Experiments find that LiNbO3 (quasi-longitudinal, propagation along y, along y) has a longitudinal speed of sound of 6.8379 km/s.
Experiments find that Mg2SiO4 (polycrystal, β, 298 K) has a longitudinal speed of sound of 9.55 km/s.
Experiments find that MgAl2O4 (Fd-3m, spinel, natural ordered spinel, isotropic average from single-crystal elastic constants, 943 K) has a longitudinal speed of sound of 9.63 km/s.
Experiments find that Au (cubic, 0 K) has a longitudinal speed of sound of 3.355 km/s.
Experiment gives TeO2 (along [001], 298 K) a longitudinal speed of sound of 4.26 km/s.
Experiment gives KCl (Fm-3m, rock salt, Hill average of single-crystal elastic constants, 298 K) a longitudinal speed of sound of 3.929 km/s.
Experiment gives MnSi (along [111], 6.5 K) a longitudinal speed of sound of 7.52 km/s.
Experiments find that Cu (isotropic average from elastic moduli, 298 K) has a longitudinal speed of sound of 4.86 km/s.